Bi2Te3 (for Ag, along c) was studied experimentally, and its activation energy of diffusion equals 1.17 eV.
As measured, Au (for H, 770 to 1200 K) is found to have an activation energy of diffusion of 0.2447 eV.
LiNbO3 (effective, proton exchange in benzoic acid, for H, along c) was studied experimentally, and its activation energy of diffusion equals 0.937 eV.
As measured, Pd33.3Zr66.7 (amorphous, for H) is found to have an activation energy of diffusion of 0.25 eV.
As measured, SiO2 (amorphous, film, B oxide vapour source in N2, B about 1e20 cm-3, for B) is found to have an activation energy of diffusion of 2.4 eV.
Fe (dilute, for Cr, 1184 to 1665 K) was studied experimentally, and its activation energy of diffusion equals 2.696 eV.
As measured, Cu (dilute impurity, for Zn) is found to have an activation energy of diffusion of 1.99 eV.
As measured, Si0.5Ge0.5 (unstrained, for Ge) is found to have an activation energy of diffusion of 3.23 eV.
SiO2 (amorphous, film, H+ ions, buried oxide, from mobility, for H) was studied experimentally, and its activation energy of diffusion equals 0.8 eV.
As measured, Re (P63/mmc, hcp, for Re) is found to have an activation energy of diffusion of 5.3 eV.
As measured, SiO2 (amorphous, silica glass, for O) is found to have an activation energy of diffusion of 3.09 eV.
Si (intrinsic, inert-ambient term, for P) was studied experimentally, and its activation energy of diffusion equals 3.51 eV.
Pt (for Pt, 1523 to 1998 K) was studied experimentally, and its activation energy of diffusion equals 2.89 eV.
As measured, GaAs (for Zn, 700 to 1250 K) is found to have an activation energy of diffusion of 2.49 eV.
SiO2 (amorphous, second of two listed sets, D0 1.52e-7 cm2/s, for Au) was studied experimentally, and its activation energy of diffusion equals 2.14 eV.
As measured, Ni (for H) is found to have an activation energy of diffusion of 0.4107 eV.
As measured, Sn (polycrystal, for Sn, 403 to 498 K) is found to have an activation energy of diffusion of 0.9887 eV.
Ni (for H) was studied experimentally, and its activation energy of diffusion equals 0.41146 eV.
GaSb (for Ga, 953 to 973 K) was studied experimentally, and its activation energy of diffusion equals 3.15 eV.
SiO2 (amorphous, film, protons in thermal oxide, for H) was studied experimentally, and its activation energy of diffusion equals 0.75 eV.
W (for W) was studied experimentally, and its activation energy of diffusion equals 6.6 eV.
As measured, Nb2C (for C, 1973 to 2473 K) is found to have an activation energy of diffusion of 1.7302 eV.
As measured, Fe (Im-3m, α, bcc, self-diffusion, for Fe) is found to have an activation energy of diffusion of 2.5 eV.
As measured, Ge (for Cd) is found to have an activation energy of diffusion of 4.4 eV.